Laboratory data

[measured] CuCl2(H2O)2 (eriochalcite): density = 2.54 g/cm³
[measured] KAlSi3O8 (orthoclase, mean value for mineral): density = 2.57 g/cm³
[measured] CuYPbS3 (orthorhombic, calculated from lattice parameters): density = 5.818 g/cm³
[measured] HgS (F-43m, sphalerite, 298 K): density = 7.712 g/cm³
[measured] Ca2.8Na0.4K0.1Al6.4Si17.7O48(H2O)15.7 (epistilbite, natural mineral, Yugawara): density = 2.25 g/cm³
[measured] Al2O3 (R-3c, corundum): density = 3.987 g/cm³
[measured] Al2SiO5 (Pnma, sillimanite, approximate): density = 3.2 g/cm³
[measured] CeO: density = 7.9 g/cm³
[measured] Mg3Si4O10(OH)2 (talc, specific gravity of mineral): density = 2.82 g/cm³
[measured] CdSe (hexagonal, point group 6mm): density = 5.67 g/cm³
[measured] Cu (fcc, approximate): density = 8.9 g/cm³
[measured] Mg3As2 (Ia-3, D5_3): density = 3.165 g/cm³
[measured] Pb3Bi2S6 (lillianite): density = 7 g/cm³
[measured] Bi2Se3 (369 K): density = 7.469 g/cm³
[measured] Pt0.8481Ir0.1519 (composition converted from weight percent): density = 21.57 g/cm³
[measured] Os (hexagonal close packed, 293 K): density = 22.61 g/cm³